Measured properties

NaGdSe2 (R-3m, α-NaFeO2 type, hexagonal axes) by measurement -> unit cell a = 4.166 Å, c = 20.82 Å